Laboratory data

## Sn (elastic)
Measured results
Debye temperature: 183 K